Values from experiment

[experimental] Ca5(PO4)3F (at 589 nm, apatite): birefringence = 0.003
[experimental] Mg5(Si8O20)(OH)2(H2O)8 (paligorskite): birefringence = 0.01
[experimental] H3BO3 (P-1, sassolite): birefringence = 0.119
[experimental] CdS (at 589 nm, hexagonal): birefringence = 0.023
[experimental] AgGaSe2 (negative (ne < no)): birefringence = 0.033
[experimental] KMgSO4Cl(H2O)3 (at 589 nm, kainite, biaxial, gamma minus alpha): birefringence = 0.022
[experimental] NaHCa2Si3O9 (at 589 nm, pectolite): birefringence = 0.038
[experimental] CaSiO3 (at 589 nm, wollastonite, monoclinic, mean value, natural mineral): birefringence = 0.015
[experimental] BaSO4 (at 589 nm, orthorhombic): birefringence = 0.01
[experimental] SiO2 (at 589 nm, quartz, positive uniaxial): birefringence = 0.0091
[experimental] Ba3(ZnB5O10)PO4 (at 1064 nm): birefringence = 0.033
[experimental] SiO2 (at 329440 nm, quartz, at 910 GHz): birefringence = 0.0484